Measurements on BaF2 (cubic, 293 K) yield an elastic constant C12 of 41.48 GPa.